Reported measurements

Task: give the experimental result for GaAs (film, 4.1e+20 carriers per cm³, p-type, heavily C-doped, absorption onset with Burstein-Moss shift, photoluminescence excitation).
Answer: optical gap 1.53 eV

Task: give the experimental result for ZnO (P63mc, film, wurtzite, Al-doped, 6 at.% Al precursor dosage, from maximum of dα/dE, spectroscopic ellipsometry).
Answer: optical gap 3.65 eV

Q: What optical gap has been measured for CdSe (film, direct, sputtered, annealed at 500 C, Cd-rich (Cd:Se 58:42), transmittance Tauc plot)?
A: 1.7 eV.

Q: What optical gap has been measured for CdS (film, hexagonal, direct, n-type, chemical bath deposited, optical transmission, 298 K)?
A: 2.4 eV.